## BaTiO3 (ceramic, perovskite, poled, constant stress, along poling axis)
Measured results
static permittivity: 1900

## Y3Fe5O12 (Ia-3d, polycrystal, garnet, approximate value, 298 K)
Measured results
static permittivity: 15